Na2Ga2GeS6 (orthorhombic, calculated from X-ray cell) | experimental | density 2.918 g/cm³
Cu2.1Fe0.9SnSe4 (tetragonal, X-ray density) | experimental | density 5.6 g/cm³
Al4Bi2O9 (Pbam) | experimental | density 6.12 g/cm³
ZnGeAs2 (I-42d, chalcopyrite, 298 K) | experimental | density 5.26 g/cm³
Mn (at STP) | experimental | density 7.43 g/cm³
MnS2 (Pa-3, hauerite, calculated from cell) | experimental | density 3.444 g/cm³
Ag3CuS2 (jalpaite) | experimental | density 6.82 g/cm³
K2Mg2(SO4)3 (langbeinite, specific gravity of mineral) | experimental | density 2.83 g/cm³
Cu2SiS3 (P63mc, wurtzite, high-temperature modification) | experimental | density 3.81 g/cm³
SrCO3 (strontianite, 298 K) | experimental | density 3.72 g/cm³
Sr(OH)2(H2O)8 (tetragonal) | experimental | density 1.885 g/cm³
Ni2B (tetragonal, theoretical density from lattice) | experimental | density 8.05 g/cm³
Ag3.2Hg2.4SiSe6 (δ, cubic) | experimental | density 7.1479 g/cm³
MnCl2(H2O)4 (monoclinic, specific gravity) | experimental | density 2.01 g/cm³
LaTe2 (P4/nmm, Fe2As structure) | experimental | density 6.82 g/cm³
Be (fiber) | experimental | density 1.83 g/cm³
MgSO4(H2O)7 (293 to 298 K) | experimental | density 1.68 g/cm³
Pd0.47Cu0.53 (293 K) | experimental | density 10.6 g/cm³
Cu2Al2(AsO4)2(OH)4(H2O) (luetheite, measured specific gravity) | experimental | density 4.28 g/cm³
Li2ZnGeS4 (α, orthorhombic, X-ray density) | experimental | density 2.922 g/cm³
Ca(ClO)2 (298 K) | experimental | density 2.35 g/cm³
SnO (P4/nmm, PbO type) | experimental | density 6.45 g/cm³
PbFe3(PO4)(SO4)(OH)6 (corkite) | experimental | density 4.29 g/cm³
Sc(PO3)3 (I-43d) | experimental | density 2.48 g/cm³
Sr2GaSbO6 (tetragonal) | experimental | density 6.22 g/cm³
Ag3SbS3 | experimental | density 5.85 g/cm³
Eu (Im-3m, bcc, 298 K) | experimental | density 5.2484 g/cm³
GeS2 | experimental | density 2.9 g/cm³
K3As | experimental | density 2.14 g/cm³
Zn (P63/mmc, hcp, 293 K) | experimental | density 7.18 g/cm³
KI (160 K) | experimental | density 3.153 g/cm³
K2.4Ga2.4Si1.6Se8 (tetragonal, calculated from X-ray cell) | experimental | density 3.746 g/cm³